composition	effective paramagnetic moment (experimental) [μB]
ErCo2Si2 (for Er)	10.4
CeOs2Si2 (for Ce)	1.53
K3Fe(CN)6 (low-spin, for Fe, 300 K)	2.25
GdPd2Si (Pnma, Fe3C type, for Gd)	8.06
K3Cr(CN)6 (for Cr, 80 K)	3.87
Y3Co0.5Ni12.5B2 (average per 3d atom (Co and Ni))	1.16
Li4NpO5 (for Np, 100 to 300 K)	0.46
URu2Si2 (body-centred tetragonal, from high-temperature susceptibility, for U, along c)	3.51
Ce10La70Ru20 (amorphous, film, approximate, Curie-Weiss fit, for Ce)	0.6
K2RuCl6 (room-temperature value, temperature dependent, for Ru, 298 K)	2.8
K3Fe(CN)6 (low spin, for Fe, 300 K)	2.4
K3NiF6 (temperature-dependent moment, for Ni, 294 K)	2.54
WCl5 (for W)	1.02
MnF2 (for Mn)	5.7
LaSrFe0.2Ni0.8O4 (powder, K2NiF4 type, average over Fe and Ni, fit above 300 K)	3.71
Fe (from high-temperature Curie-Weiss susceptibility, for Fe)	3.13
C8OsF6 (graphite intercalation compound, approximate composition, Curie-Weiss fit, for Os)	3.5
Co0.05Mg0.95Al2O4 (Fd-3m, spinel, quenched from 1473 K, for Co)	4.6
CeAl (for Ce)	2.34
NdB4 (P4/mbm, UB4 type, for Nd)	3.61
FeCl2 (CdCl2 type, for Fe)	5.36
(NH4)2VF4(H2O)2 (independent of temperature, for V)	3.84
MnO (Fm-3m, NaCl type, room-temperature paramagnetic moment, for Mn, 298 K)	5.5
Dy0.8Er0.2Al2 (average over both rare earths)	10.4
Os(NH3)6Cl3 (for Os, 300 K)	1.81
CrCl2(NH3)2 (for Cr, 295 K)	4.57
GdAlO3 (powder, Curie-Weiss fit, for Gd, 370 to 500 K)	8.52
NpB2 (polycrystal, hexagonal, approximate, Curie-Weiss fit 140-180 K, for Np)	1.7
ZrZn2 (Fd-3m, cubic Laves C15, per formula unit, paramagnetic regime, for Zr)	1.9
Pd0.93Gd0.07 (for Gd)	8
GdIr2Si2 (for Gd)	7.96
DyAl2 (Fd-3m, C15, for Dy)	9.7